{"formula": "Fe (Im-3m, α (bcc), adiabatic, 298 K)", "source": "experimental", "elastic constant C11 [GPa]": 232}
{"formula": "NbO2 (293 K)", "source": "experimental", "elastic constant C11 [GPa]": 433}
{"formula": "Al (Fm-3m, fcc, 298 K)", "source": "experimental", "elastic constant C11 [GPa]": 107}
{"formula": "Fe3O4 (magnetite, 298 K)", "source": "experimental", "elastic constant C11 [GPa]": 270}
{"formula": "Si (cubic)", "source": "experimental", "elastic constant C11 [GPa]": 166}
{"formula": "Fe", "source": "experimental", "elastic constant C11 [GPa]": 240}
{"formula": "Cu0.9484Si0.0516", "source": "experimental", "elastic constant C11 [GPa]": 161}
{"formula": "SiO2 (α-quartz, 298 K)", "source": "experimental", "elastic constant C11 [GPa]": 86}
{"formula": "Li (78 K)", "source": "experimental", "elastic constant C11 [GPa]": 15}
{"formula": "CsH2AsO4", "source": "experimental", "elastic constant C11 [GPa]": 52}
{"formula": "Cu (Fm-3m, fcc)", "source": "experimental", "elastic constant C11 [GPa]": 169}
{"formula": "ZnTe (cubic, constant E, 298 K)", "source": "experimental", "elastic constant C11 [GPa]": 71}
{"formula": "TlAl(SO4)2(H2O)12 (298 K)", "source": "experimental", "elastic constant C11 [GPa]": 25}
{"formula": "Al (cubic, adiabatic, 298 K)", "source": "experimental", "elastic constant C11 [GPa]": 107}
{"formula": "NaI", "source": "experimental", "elastic constant C11 [GPa]": 30}
{"formula": "Gd3Fe5O12 (Ia-3d, garnet, 298 K)", "source": "experimental", "elastic constant C11 [GPa]": 273}
{"formula": "CaF2 (194.5 K)", "source": "experimental", "elastic constant C11 [GPa]": 168}
{"formula": "Sn3Ce", "source": "experimental", "elastic constant C11 [GPa]": 81}
{"formula": "La3Ga5SiO14 (P321, langasite, 293 K)", "source": "experimental", "elastic constant C11 [GPa]": 189}
{"formula": "(NH4)2BeF4 (230 K)", "source": "experimental", "elastic constant C11 [GPa]": 36}
{"formula": "InSb (298 K)", "source": "experimental", "elastic constant C11 [GPa]": 68}
{"formula": "LiH (adiabatic, 7Li isotope, 0 K)", "source": "experimental", "elastic constant C11 [GPa]": 72}
{"formula": "AgMg (beta', 200 K)", "source": "experimental", "elastic constant C11 [GPa]": 85}
{"formula": "Na0.71Ca0.29Al1.29Si2.71O8 (plagioclase, natural An29, finely twinned, treated as monoclinic, X=a Y=b Z=c*)", "source": "experimental", "elastic constant C11 [GPa]": 84}